Measured properties

## TlI
Measured results
melting point: 714.85 K

## Ar (solid, triple point)
Measured results
melting point: 84 K

## Zn2P2O7
Measured results
melting point: 1293 K

## ZrBe13
Measured results
melting point: 2022 K

## Ce
Measured results
melting point: 1060 K

## CaMgSiO4 (orthorhombic, incongruent)
Measured results
melting point: 1770 K

## Ga (α)
Measured results
melting point: 303 K

## As2O3 (octahedral)
Measured results
melting point: 551 K

## Ar (solid, triple point)
Measured results
melting point: 83.8 K

## PbSeO3
Measured results
melting point: 948 K

## Be3Al2Si6O18 (beryl)
Measured results
melting point: 1723 K

## MgTiO3 (hexagonal)
Measured results
melting point: 1905 K

## TiSi2
Measured results
melting point: 1800 K

## Ti (triple point)
Measured results
melting point: 1941 K

## FeTi (Pm-3m, CsCl type, incongruent, peritectic temperature)
Measured results
melting point: 1590 K

## NaNO3
Measured results
melting point: 581.2 K

## Ca3(AsO4)2
Measured results
melting point: 1723 K

## TeF6 (under 800 mm Hg)
Measured results
melting point: 235.5 K

## Ta
Measured results
melting point: 3255 K

## FeCl3 (AsI3 type)
Measured results
melting point: 580 K

## B5H9
Measured results
melting point: 226.5 K

## SiO2 (tridymite)
Measured results
melting point: 1976 K

## CsCl
Measured results
melting point: 917 K

## Pt (temperature on IPTS-68 scale)
Measured results
melting point: 2041.9 K